Laboratory data

## Ir0.987W0.013
Measured results
superconducting temperature: 0.107 K

## HgBa2CuO4 (optimally doped)
Measured results
superconducting temperature: 97 K

## YBa2Cu3O7 (film, approximate, high-quality film)
Measured results
superconducting temperature: 90 K

## Nb3Ge (Pm-3n, A15, onset, unirradiated, as-deposited)
Measured results
superconducting temperature: 20.9 K

## SmRh4B4 (tP18 (CeCo4B4 type))
Measured results
superconducting temperature: 2.7 K

## YBa2(Cu0.98Ni0.02)3O7
Measured results
superconducting temperature: 83.5 K

## LiMo6Se8 (Chevrel)
Measured results
superconducting temperature: 3.9 K

## Tl2Ba2Ca0.9Y0.1Cu1.96Co0.04O8 (ceramic, Tl-2212, nominal cations)
Measured results
superconducting temperature: 96 K

## Nb0.955Co0.045
Measured results
superconducting temperature: 7 K

## Bi2Ca2Sr2Cu3O10 (approximate maximum value)
Measured results
superconducting temperature: 110 K

## Ta5Mo5W35Re35Ru20 (P42/mnm, σ)
Measured results
superconducting temperature: 4.78 K

## FeSe0.5Te0.5 (bulk, approximate)
Measured results
superconducting temperature: 14 K

## Y3Pt4Ge13 (monoclinic low-temperature form)
Measured results
superconducting temperature: 4.5 K

## Bi1.6Pb0.4Sr1.8Ba0.2Ca2Cu2.2Ni0.8O10.368 (ceramic, nominal composition, pellet pressed at 0.7 GPa before measurement)
Measured results
superconducting temperature: 117 K

## W0.1Re0.9 (amorphous, film)
Measured results
superconducting temperature: 7.7 K

## TlBa2CaCu2O7 (1212)
Measured results
superconducting temperature: 91 K

## Ga (δ)
Measured results
superconducting temperature: 7.8 K

## Ta
Measured results
superconducting temperature: 4.43 K

## V3In (Pm-3n, A15)
Measured results
superconducting temperature: 13.9 K

## HoBa2Cu4O8 (ambient pressure)
Measured results
superconducting temperature: 80 K

## C8K
Measured results
superconducting temperature: 0.134 K

## Na2CsC60 (fcc, sample No. 2, nominal composition)
Measured results
superconducting temperature: 14 K

## Tl0.5Pb0.5Sr2Ca2Cu3O9
Measured results
superconducting temperature: 122 K

## MoN (half of normal resistance lost)
Measured results
superconducting temperature: 12 K